Experiment gives TiO2 (P42/mnm, rutile, in the basal plane, 313 K) a linear thermal expansion coefficient of 7.1 10⁻⁶/K.
Experiment gives Cr2O3 (R-3c, corundum, along c, 1343 to 1743 K) a linear thermal expansion coefficient of 9.3 10⁻⁶/K.
Experiment gives Be (in the basal plane, 1200 K) a linear thermal expansion coefficient of 23.4 10⁻⁶/K.
Experiments find that Al6Si2O13 (mean, 293 to 973 K) has a linear thermal expansion coefficient of 4 10⁻⁶/K.
Experiment gives Na3.5Zr2Si2.5P0.5O12 (NaSICON, along a, 298 to 1273 K) a linear thermal expansion coefficient of 3.69 10⁻⁶/K.
Experiments find that Mg (473 K) has a linear thermal expansion coefficient of 28.8 10⁻⁶/K.
Experiments find that Cd (in the basal plane, 293 K) has a linear thermal expansion coefficient of 19.8 10⁻⁶/K.
Experiments find that HgBr (along b, 300 K) has a linear thermal expansion coefficient of 45 10⁻⁶/K.
Experiment gives SiC (350 K) a linear thermal expansion coefficient of 3.6 10⁻⁶/K.
Experiments find that Sr(NO3)2 (Pa-3, cubic, 303 to 348 K) has a linear thermal expansion coefficient of 32.2 10⁻⁶/K.
Experiments find that CaCO3 (Pnma, aragonite, principal axis 3) has a linear thermal expansion coefficient of 33 10⁻⁶/K.
Experiment gives SiO2 (hexagonal, in the basal plane, 298 K) a linear thermal expansion coefficient of 13.37 10⁻⁶/K.
Experiment gives KCl (polycrystal, press-forged, lightly Rb-doped) a linear thermal expansion coefficient of 40 10⁻⁶/K.
Experiment gives TiSi2 (orthorhombic) a linear thermal expansion coefficient of 10.4 10⁻⁶/K.
Experiment gives Al4.5Si1.5O9.75 (mullite, along b, 1273 to 1873 K) a linear thermal expansion coefficient of 9.3 10⁻⁶/K.
Experiments find that Cs0.89Fe3.9Si3.08Al0.02O10(OH)2 (Cs-tetra-ferri-annite, along a, 296 to 708 K) has a linear thermal expansion coefficient of -0.4 10⁻⁶/K.